Measured properties

compound	elastic constant C12 (lab-measured) [GPa]
Al2O3 (R-3c, α (sapphire))	159
Ni (adiabatic, 0 K)	150.8
Cu	111
Zn (hexagonal, 293 K)	34.2
TlBr (Pm-3m, CsCl type)	15
GaAs (adiabatic, suggested value, 77 K)	55.6
O2 (γ, 54 K)	2.06
Hg5Ga2Te8 (77 K)	31.4